compound & method & defect level below the conduction band [eV] \\
\hline
Ge (Fd-3m, diamond, shallow donor, for Sb) & experiment & 0.01 \\
GaAs (for As antisite-As vacancy complex) & experiment & 0.76 \\
Si (active (degraded) state, for boron-oxygen complex BsO2i) & experiment & 0.41 \\
GaN (donor, electron-irradiated 0.7-1 MeV, approximate, for N vacancy) & experiment & 0.06 \\
Si (electron trap, for FeVO complex (Fe, vacancy, oxygen)) & experiment & 0.365 \\
GaAs (Cr2+ to Cr3+ + electron in conduction band, optical threshold, semi-insulating, for Cr, 400 K) & experiment & 0.63 \\
Ge (apparent enthalpy, irradiated n-type, for E-centre (donor-vacancy pair, Sb or P)) & experiment & 0.37 \\
SiC (R3m, 15R, donor, nitrogen concentration about 6e16 cm-3, for N) & experiment & 0.047 \\
Si (second Au level, for Au) & experiment & 0.54 \\
Si (-/0 transition, emission activation energy, for Mn) & experiment & 0.11 \\
GaAs (F-43m, zincblende, donor, for C) & experiment & 0.0059 \\
Si (electron trap, for Pt-H complex) & experiment & 0.5 \\